Laboratory data

Q: What formation enthalpy has been measured for Pb(BO2)2 (298 K)?
A: -1556 kJ/mol.

Q: What formation enthalpy has been measured for Sn (Fd-3m, gray, relative to white Sn, 298.15 K)?
A: -2.09 kJ/mol.

Task: give the experimental result for BaI2(H2O)2 (298 K).
Answer: formation enthalpy -1217 kJ/mol

Q: What formation enthalpy has been measured for Al(OH)3 (298 K)?
A: -1276 kJ/mol.